By experiment, one obtains for U2Ti4O12(OH)2 (orthobrannerite, metamict mineral recrystallised by heating) a unit cell of a = 7.37 Å, b = 11.67 Å, c = 6.33 Å. By experiment, one obtains for BaCo0.3Fe11.7O18.7F0.3 (P63/mmc, magnetoplumbite, along a, 298 K) a unit cell of a = 5.883 Å.